| composition | melting point [°C], experimental |
|---|---|
| Ca2Si3O2N4 (approximate) | 1680 |
| TaCl5 | 216.6 |
| Si2F6 | -18.9 |
| Cu (nitrogen gas thermometer scale) | 1082.6 |
| RaBr2 | 728 |
| Al2TiO5 (tielite, pseudobrookite type) | 1860 |
| Sm2O3 (cubic) | 2335 |
| PbTiO3 | 1286 |